{"formula": "TiOCl2 (cubic)", "source": "experimental", "unit cell": "a = 4.51 Å"}